Experimental results

ZrC (Fm-3m, B1, 298 K) was studied experimentally, and its standard entropy equals 33.3 J/(mol K).

LiBr (298 K) was studied experimentally, and its standard entropy equals 74.06 J/(mol K).

VBr3 was studied experimentally, and its standard entropy equals 142 J/(mol K).

As measured, CaSO4(H2O)2 is found to have a standard entropy of 193.8 J/(mol K).